{"formula": "Nb0.2Ta0.2Ti0.2Zr0.2Si0.2Ge0.2 (bcc)", "source": "experimental", "superconducting temperature [K]": 7.4}
{"formula": "Ga (α, orthorhombic)", "source": "experimental", "superconducting temperature [K]": 1.091}